Measured properties

According to lab measurements, ZnSeO3 (orthorhombic) has a unit cell of a = 6.233 Å, b = 7.2 Å, c = 11.987 Å.
In the laboratory, LaMn0.8Fe0.2O3 (R-3c, perovskite, R-3c) shows a unit cell of a = 5.524 Å, c = 13.407 Å.
In the laboratory, Tl2GeTe5 (orthorhombic) shows a unit cell of a = 11.657 Å, b = 11.657 Å, c = 14.917 Å.
According to lab measurements, CoSn(SO4)3 (rhombohedral, hexagonal setting) has a unit cell of a = 8.231 Å, c = 22.834 Å.
According to lab measurements, Cd2(OH)2SO4 (β) has a unit cell of a = 11.546 Å, b = 7.705 Å, c = 6.486 Å.
According to lab measurements, CaMgSiO4 (monticellite (olivine type), synthetic) has a unit cell of a = 4.815 Å, b = 11.108 Å, c = 6.37 Å.
In the laboratory, Cs2Pt(CN)4(H2O) (P61) shows a unit cell of a = 9.687 Å, c = 19.336 Å.
In the laboratory, NaNbO3 (orthorhombic, 298 K) shows a unit cell of a = 5.6 Å, c = 5.6 Å.
In the laboratory, Bi2Sr2CaCu2O8 (film, 2212, as-grown MBE film, nominal oxygen content) shows a unit cell of c = 30.6 Å.
In the laboratory, MnO2 (ramsdellite) shows a unit cell of a = 4.52 Å, b = 9.27 Å, c = 2.87 Å.
According to lab measurements, Zr0.2Fe0.8V1.2Mo0.8O7 (ceramic, monoclinic, 298 K) has a unit cell of a = 8.488 Å, b = 8.906 Å, c = 8.204 Å.
In the laboratory, MnFe0.5Cr1.5O4 (spinel) shows a unit cell of a = 8.457 Å.
In the laboratory, Dy4B4O11F2 (Gd4B4O11F2 type) shows a unit cell of a = 13.495 Å, b = 4.609 Å, c = 13.625 Å.
According to lab measurements, Pu (beta, I2/m setting, 463 K) has a unit cell of a = 9.284 Å, b = 10.463 Å, c = 7.859 Å.
In the laboratory, Zn2(OH)AsO4(H2O) (legrandite) shows a unit cell of a = 12.8 Å, b = 7.94 Å, c = 10.22 Å.
In the laboratory, Al3Gd (P63/mmc, hexagonal) shows a unit cell of a = 6.331 Å, c = 4.6 Å.
In the laboratory, HgSe (F-43m, tiemannite) shows a unit cell of a = 6.069 Å.
In the laboratory, (LaS)1.15NbS2 (LaS (Q) subcell of misfit layer compound) shows a unit cell of a = 5.828 Å, b = 5.797 Å, c = 11.512 Å.
In the laboratory, VN (Fm-3m, rock salt) shows a unit cell of a = 4.14 Å.
In the laboratory, Ca3Sn2Ge2CoO12 (garnet) shows a unit cell of a = 12.52 Å.
According to lab measurements, Co (Fm-3m, fcc (α), 793 K) has a unit cell of a = 3.569 Å.
In the laboratory, NH4HF2 (orthorhombic F5_8) shows a unit cell of a = 8.43 Å, b = 8.18 Å, c = 3.69 Å.
In the laboratory, LaTe2 (P4/nmm, Cu2Sb type) shows a unit cell of a = 4.507 Å, c = 9.128 Å.
According to lab measurements, HoBa2Cu3O7 (orthorhombic 1-2-3) has a unit cell of a = 3.822 Å, b = 3.888 Å, c = 11.67 Å.